Values from experiment

By experiment, one obtains for Pb0.93Sn0.07Se (Fm-3m, NaCl type, 300 K) an electronic permittivity of 25.

By experiment, one obtains for TlCl (square of refractive index) an electronic permittivity of 5.1.

By experiment, one obtains for SiC (tetrahedrally coordinated) an electronic permittivity of 6.6.

Measurements on KI yield an electronic permittivity of 2.59.

Measurements on Cu2GeSe3 (298 K) yield an electronic permittivity of 12.6.

By experiment, one obtains for AgGaS2 (I-42d, chalcopyrite) an electronic permittivity of 5.7.

Measurements on CuI yield an electronic permittivity of 5.5.

By experiment, one obtains for CdS (P63mc, wurtzite, along a) an electronic permittivity of 5.32.

By experiment, one obtains for NaBr an electronic permittivity of 2.59.

By experiment, one obtains for Bi2S3 (Sb2S3 type, in the basal plane, 90 K) an electronic permittivity of 9.

By experiment, one obtains for GeTe (amorphous, film) an electronic permittivity of 11.

By experiment, one obtains for WO3 (300 K) an electronic permittivity of 5.